Experimental results

| compound | monoclinic angle β [°], lab-measured |
|---|---|
| NH4FeBP2O8(OH) (monoclinic) | 102.05 |
| K3BP2 (monoclinic) | 110.99 |
| Cu31S16 (djurleite) | 90.13 |
| CaZn2(OH)6(H2O)2 | 78.02 |
| Mg3B2O(OH)4(PO4)2(H2O)6 (lüneburgite, monoclinic) | 97.1 |
| CuSeO3 (form III) | 99.16 |
| SnCl2(H2O)2 (II, 88 K) | 114.5 |
| Sb2O5 (monoclinic, axes may be relabelled to match related structures) | 103.91 |